Experimental results

composition	shear modulus (lab-measured) [GPa]
Ag (maximum over crystal directions)	44.1